Reported measurements

compound, source, reflectance [%]
"Ag3Mn2Pb4Sb7As4S24 (P21/c, at 586.6 nm, oyonite, Rmax, polarized, in air)", measured, 38